Measured properties

## Mg2Ga (~C22)
Measured results
unit cell: a = 7.85 Å, c = 6.94 Å

## PbBr1.2I0.8 (PbCl2 type)
Measured results
unit cell: a = 10.452 Å, b = 8.639 Å, c = 4.427 Å

## Fe2(PO4)(OH) (satterlyite)
Measured results
unit cell: a = 11.361 Å, c = 5.041 Å

## K5Mn2B2P5O19(OH)2 (monoclinic)
Measured results
unit cell: a = 14.494 Å, b = 9.254 Å, c = 14.803 Å

## CaCd (bcc)
Measured results
unit cell: a = 3.83 Å

## Ba4PtO6 (R-3c, K4CdCl6 type)
Measured results
unit cell: a = 10.21 Å, c = 12.617 Å

## SnNb3S6 (hexagonal, Sn-intercalated NbS2)
Measured results
unit cell: c = 14.41 Å

## CdIn2Se4 (P-42m)
Measured results
unit cell: a = 5.82 Å

## FePd (P4/mmm, CuAu I type (L1_0))
Measured results
unit cell: a = 3.852 Å, c = 3.723 Å

## Cu2S (hexagonal)
Measured results
unit cell: a = 3.961 Å, c = 6.722 Å

## Al2Si4O11 (triclinic)
Measured results
unit cell: a = 5.14 Å, b = 9.116 Å, c = 9.504 Å

## Fe3N (hexagonal)
Measured results
unit cell: a = 2.695 Å, c = 4.362 Å